Laboratory data

- Cu2MgSiS4 (orthorhombic): unit cell (experimental) a = 7.563 Å, b = 6.448 Å, c = 6.179 Å
- KCuBr3: unit cell (experimental) a = 9.29 Å, b = 14.43 Å, c = 4.28 Å